Laboratory data

Ni (polycrystal, soft) was studied experimentally, and its longitudinal speed of sound equals 5610 m/s.
C (Fd-3m, diamond, approximate value) was studied experimentally, and its longitudinal speed of sound equals 18000 m/s.
As measured, Al23O27N5 (ceramic, γ-AlON, cubic spinel structure) is found to have a longitudinal speed of sound of 10250 m/s.
Ti0.889Mo0.111 (Ti-20 wt% Mo alloy, 298 K) was studied experimentally, and its longitudinal speed of sound equals 5993 m/s.